Reported measurements

As measured, Au6Hg5 (P63/mcm, hexagonal, for Hg-Hg) is found to have a bond length of 3.298 Å.